MgF2 (at 580 nm, birefringent) | experimental | refractive index 1.377
Al2O3 (at 3240 nm, sapphire) | experimental | refractive index 1.704
K(UO2)(AsO4)(H2O)3 (P4/ncc, at 589 nm, abernathyite, in the basal plane) | experimental | refractive index 1.608
CaSiO3 (at 589 nm, wollastonite, middle principal value) | experimental | refractive index 1.633
TiO2 (P42/mnm, at 546 nm, rutile, in the basal plane, 298 K) | experimental | refractive index 2.6505
NH4Ni(NH3)3(SCN)3 (least principal value) | experimental | refractive index 1.65
Na4Zr2(SiO4)3 (at 589 nm, along c) | experimental | refractive index 1.692
BaBe2Si2O7 (Pna21, at 589 nm, barylite, natural, Franklin, greatest principal value) | experimental | refractive index 1.708
NaAlSi3O8 (at 589 nm, high albite, middle principal value) | experimental | refractive index 1.5344
Co(NH3)6Co(NO2)6 | experimental | refractive index 1.796
FeAl2(PO4)2(OH)2(H2O)6 (P-1, at 589 nm, vauxite, middle principal value) | experimental | refractive index 1.555
In2O3 (Ia-3, at 800 nm, cubic bixbyite) | experimental | refractive index 2.043
MgCl2 (at 589 nm, chloromagnesite, single tabulated index) | experimental | refractive index 1.675
VOSO4(H2O)6 (at 589 nm, stanleyite, greatest principal value) | experimental | refractive index 1.533
Li4SiO4 (at 589 nm, greatest principal value) | experimental | refractive index 1.614
SiC (P63mc, at 589 nm, 6H, along c) | experimental | refractive index 2.69
LiGaO2 (at 589 nm, greatest principal value) | experimental | refractive index 1.7654
(NH4)2HPO4 | experimental | refractive index 1.52
H2KAl(PO4)2(H2O)1 (at 589 nm, least principal value) | experimental | refractive index 1.522
ZnS (P63mc, at 589 nm, wurtzite, along c) | experimental | refractive index 2.38
Ca3Ge(OH)6(SO4)2(H2O)3 (at 589 nm, schaurteite, along c) | experimental | refractive index 1.581
KAlSi3O8 (C2/m, at 589 nm, orthoclase, least principal value) | experimental | refractive index 1.517
SiO2 (amorphous, film, deposited from SiCl4 with H2-CO2 at 1220 C) | experimental | refractive index 1.46
KCl (at 434 nm, relative to air, 293 K) | experimental | refractive index 1.505
KClO4 (at 589 nm, orthorhombic, single value) | experimental | refractive index 1.4737
ZnSe (infrared transparency range) | experimental | refractive index 2.41
Mn3Al2(SiO4)3 (Ia-3d, at 589 nm, spessartine, natural gem material) | experimental | refractive index 1.81
Al2Si2O5(OH)4 (at 589 nm, kaolinite, single listed value) | experimental | refractive index 1.55
K (at 589 nm, bulk, measured behind glass) | experimental | refractive index 0.068
Mg3B7O13Cl (boracite, yellow light, greatest principal value) | experimental | refractive index 1.673
BaTiSi3O9 (at 589 nm, benitoite, mean over polarisations) | experimental | refractive index 1.78
CuSO4K2SO4(H2O)6 (at 589 nm, greatest principal value, 298 K) | experimental | refractive index 1.502